Reported measurements

compound	monoclinic angle β (measured) [°]
SiO2 (coesite)	120.34
OsGe2 (monoclinic)	119.1
Zn3(PO4)2(H2O)	94.94
(NH4)2Zn(SO4)2(H2O)6 (Tutton salt)	106.8
NbS2Cl2 (NbS2Cl2 type, monoclinic, C2/m cell)	110.94
KNi(H2O)2Al2(PO4)3 (monoclinic)	108.16
Pb5Bi6Se14 (monoclinic)	97.61
Ca2SiO4 (β (monoclinic), stabilised with 0.5% B2O3)	94.6
Li2FeSiO4 (P21/n)	99.3
TlV3O8	96.48
CsSnCl3 (monoclinic)	93.2
Ca2Al1.5Mn1.5(SiO4)3OH (piemontite, monoclinic)	115.7